Sn (white, 198 K) by measurement -> elastic constant C33 96.76 GPa
Hf (P63/mmc, hcp, contains 4.1 mass% Zr, 298 K) by measurement -> elastic constant C33 196.9 GPa
SiO2 (α-cristobalite) by measurement -> elastic constant C33 42 GPa
Mg2GeO4 (olivine, 298 K) by measurement -> elastic constant C33 217 GPa
Co (hexagonal, 298 K) by measurement -> elastic constant C33 358 GPa
BaSO4 (barite, 298 K) by measurement -> elastic constant C33 102.3 GPa
Al2O3 (sapphire, 298 K) by measurement -> elastic constant C33 498.1 GPa
Zr (P63/mmc, hcp, 1073 K) by measurement -> elastic constant C33 139.3 GPa
NaBi(MoO4)2 (I41/a, scheelite type) by measurement -> elastic constant C33 88.4 GPa
NiS (paramagnetic metal phase, above the first-order transition) by measurement -> elastic constant C33 190 GPa
SiO2 (β-quartz, high-temperature phase) by measurement -> elastic constant C33 110 GPa
AlN (P63mc, wurtzite) by measurement -> elastic constant C33 398 GPa
Al2O3 (R-3c, sapphire) by measurement -> elastic constant C33 501.9 GPa
Cd (P63/mmc, hcp) by measurement -> elastic constant C33 51.4 GPa
AlN (P63mc, film, wurtzite, epitaxial on sapphire) by measurement -> elastic constant C33 395 GPa
Ba2NaNb5O15 by measurement -> elastic constant C33 135 GPa
SiO2 (coesite, 298 K) by measurement -> elastic constant C33 232 GPa
C4KH0.8 by measurement -> elastic constant C33 34 GPa
NH4H2PO4 by measurement -> elastic constant C33 33.8 GPa
BaTiO3 (tetragonal, constant electric field (E = 0)) by measurement -> elastic constant C33 165 GPa
Pr (dhcp) by measurement -> elastic constant C33 57.4 GPa
Hf (hexagonal, adiabatic, 298 K) by measurement -> elastic constant C33 196.9 GPa
C (graphite (hexagonal)) by measurement -> elastic constant C33 36.5 GPa
Mg (hexagonal, isothermal, 293 K) by measurement -> elastic constant C33 61 GPa